Reported measurements

| composition | hole mass [m_e], experimental |
|---|---|
| InAs (F-43m, zinc blende, heavy hole, along [100]) | 0.35 |
| GaSb (from intrinsic and extrinsic transport analysis) | 0.39 |
| Ru2Si3 (Pbcn, orthorhombic, derived from temperature dependence of transport) | 7.5 |
| InAs (F-43m, zincblende, light holes, 4 K) | 0.025 |
| Ge (average over directions, light holes) | 0.04 |
| PbTe (longitudinal) | 0.31 |
| PbSe (curvature mass of one valley, longitudinal, 298 K) | 0.095 |
| GaSb (split-off) | 0.12 |
| ZnGeP2 (I-42d, chalcopyrite) | 0.5 |